Values from experiment

According to lab measurements, LiNb0.19Ta0.81O3 (at 1060 nm, along c, 293 K) has a refractive index of 2.1.
In the laboratory, KAl(SeO4)2(H2O)12 (at 589 nm) shows a refractive index of 1.5.